SbF3 (relative to 121SnO2; centre shift, including second-order Doppler term, for Sb, 78 K) by measurement -> isomer shift -14.6 mm/s
Fe4N (film, γ', relative to pure iron; 34 T sextet, for Fe, 298 K) by measurement -> isomer shift 0.24 mm/s
K0.9Na0.1Al1.7Fe0.2Mg0.1AlSi3O10(OH)2 (mica, against Fe metal; octahedral Fe2+, 5% of area, for Fe, 298 K) by measurement -> isomer shift 1.14 mm/s
Fe (α, relative to alpha-Fe at room temperature; component in Fe-Si powder milled 2-4 days, for Fe, 300 K) by measurement -> isomer shift 0.01 mm/s
Fe2O3 (R-3c, hematite, relative to α-Fe, natural sample, for Fe, 110 K) by measurement -> isomer shift 0.468 mm/s
TmFe4B (against alpha-Fe, 2d+2c sites, 0 B neighbours, for Fe, 300 K) by measurement -> isomer shift -0.3 mm/s
Cu2ZnSnS4 (relative to BaSnO3 source, for Sn) by measurement -> isomer shift 1.41 mm/s
Ni21Sb2B6 (relative to SnO2 (Sn-121) source, for Sb, 80 K) by measurement -> isomer shift -6.95 mm/s
FeAs2 (löllingite, relative to metallic Fe, for Fe, 298 K) by measurement -> isomer shift 0.31 mm/s
Fe9(PO4)O8 (Fe(4) octahedral Fe(II), first doublet, relative to α-iron, fit model II, for Fe, 292 K) by measurement -> isomer shift 1.16 mm/s
Fe2O3 (α, against Fe metal, for Fe, 296 K) by measurement -> isomer shift 0.39 mm/s
SnO (red, against SnO2, for Sn, 77 K) by measurement -> isomer shift 2.6 mm/s
K2Pt(CN)4Br2 (relative to 195Au in Pt metal source at 4.2 K, for Pt, 4.2 K) by measurement -> isomer shift -1.45 mm/s
NaFeF4 (amorphous, mean, vapour-deposited, relative to metallic iron at 300 K, for Fe, 298 K) by measurement -> isomer shift 0.45 mm/s
Fe3.15Ni17.85Sn2B6 (polycrystal, τ, site II, relative to 57Co(Rh), for Fe, 300 K) by measurement -> isomer shift 0.06 mm/s
FeCoF5(H2O)2 (relative to metallic Fe, for Fe, 80 K) by measurement -> isomer shift 0.57 mm/s
Yb5Fe2B6 (vs alpha-Fe, Fe3 on R 6c site, for Fe, 80 K) by measurement -> isomer shift 0.62 mm/s
Sn (β, against SnO2, for Sn, 300 K) by measurement -> isomer shift 2.55 mm/s
Fe0.651Ni0.349 (fcc, against alpha-Fe, middle-field component, for Fe, 298 K) by measurement -> isomer shift -0.003 mm/s
GdZn (Pm-3m, CsCl type, relative to Sm-doped LaAl2 source at 4.2 K, for Gd, 4.2 K) by measurement -> isomer shift -0.18 mm/s
AlFeF5(H2O)7 (Fe2+ in Fe(OH2)6 octahedra, relative to metallic iron at RT, for Fe, 80 K) by measurement -> isomer shift 1.38 mm/s
EuCl2 (relative to Sm2O3, 151Eu 21.6 keV, for Eu) by measurement -> isomer shift -13.4 mm/s
Ba2FeSe3 (relative to Fe metal, for Fe, 78 K) by measurement -> isomer shift 0.76 mm/s
FeSiO3 (P21/c, powder, clinoferrosilite, M2 site, Fe2+, relative to alpha-Fe, for Fe, 298 K) by measurement -> isomer shift 1.124 mm/s
Ir (191Ir 129 keV line, against 191Os/Os source, for Ir, 4.2 K) by measurement -> isomer shift -0.041 mm/s
ZnFeF5(H2O)2 (Fe3+ site, relative to metallic iron at RT, for Fe, 80 K) by measurement -> isomer shift 0.55 mm/s
Fe3O4 (magnetite, Fe3+ A site, against metallic Fe, for Fe, 130 K) by measurement -> isomer shift 0.36 mm/s
FeAs2 (relative to natural iron; compound phase formed in As-doped Ge:Fe, for Fe, 298 K) by measurement -> isomer shift 0.27 mm/s
Gd3Fe5O12 (Ia-3d, powder, garnet, 16(a) site, relative to alpha-Fe at room temperature, for Fe, 298 K) by measurement -> isomer shift 0.37 mm/s
I2Cl4Br2 (relative to ZnTe, 129I centre shift, first of two iodine sites, for I) by measurement -> isomer shift 3.48 mm/s
Fe2O3 (R-3c, hematite, relative to Fe foil, for Fe, 4.2 K) by measurement -> isomer shift 0.487 mm/s
Nd2Fe17N2.6 (9d site, relative to room-temperature alpha-iron, for Fe, 85 K) by measurement -> isomer shift -0.002 mm/s